compound & method & heat capacity [J/(mol K)] \\
\hline
Cr7C3 (298.15 K) & experiment & 209.76 \\
Mg (300 K) & experiment & 25.28 \\